Measured properties

Experiment gives NaAlSi3O8 (low albite, triclinic; x2 parallel to b, x1 perpendicular to b and c) an elastic constant C46 of -7.2 GPa.

Experiments find that Na0.47Ca0.53Al1.53Si2.47O8 (plagioclase, natural An53, finely twinned, treated as monoclinic, X=a Y=b Z=c*) has an elastic constant C46 of -1.6 GPa.

Experiment gives CaFeSi2O6 (hedenbergite, 298 K) an elastic constant C46 of -10 GPa.